BaRu₄Sb₁₂ is a metallic conductor, and has no energy gap. Take the energy gap of barium selenide to be approximately 3.7 eV.